Al3Nb
Gap: 0 eV

AgAlS2
Gap: 3.13 eV

HfNi2Al
Gap: 0 eV

URuAl
Gap: 0 eV